| formula | effective paramagnetic moment [μB], lab-measured |
|---|---|
| Gd2O3 (for Gd) | 7.8 |
| MnNbO4 (P42/mnm, rutile, fit 78 to 295 K, for Mn) | 4.78 |
| Cu(NH3)4(NO3)2 (for Cu) | 1.82 |
| FeCl2 (approximate, for Fe, 298 K) | 5.4 |
| YbH2 (apparent value from temperature-independent paramagnetism, for Yb, 300 K) | 0.19 |
| GdRh2 (for Gd) | 7.65 |
| La0.992Mn0.992O3 (Pnma, orthorhombic perovskite, for Mn) | 6.6 |
| EuY2S4 (Pnma, CaFe2O4 type, for Eu) | 7.4 |